When V (enthalpy of atomisation at 298 K, 298 K) is measured, the cohesive energy is 123 kcal/mol.

When Kr (solid, corrected to 0 K, 0 K) is measured, the cohesive energy is 2.4 kcal/mol.

When BaCl2 (298 K) is measured, the cohesive energy is 312.1 kcal/mol.

Researchers measured Cu (enthalpy of sublimation at 298 K, 298 K) and found that its cohesive energy is 80.7 kcal/mol.

When In (heat of sublimation to monatomic gas at 298 K, 298 K) is measured, the cohesive energy is 58.1 kcal/mol.

Researchers measured Th (heat of sublimation at 25 C, 298 K) and found that its cohesive energy is 138 kcal/mol.

Researchers measured As (heat of atomization at 298 K, 298 K) and found that its cohesive energy is 69 kcal/mol.

When Ru (enthalpy of sublimation) is measured, the cohesive energy is 155.5 kcal/mol.

When ZrB2 (derived from formation enthalpy at 298 K) is measured, the cohesive energy is 484.15 kcal/mol.

When Yb (fcc, heat of sublimation at 25 C, 298 K) is measured, the cohesive energy is 36.35 kcal/mol.

When Ir (fcc, heat of sublimation) is measured, the cohesive energy is 160 kcal/mol.

When Au (sublimation enthalpy) is measured, the cohesive energy is 88 kcal/mol.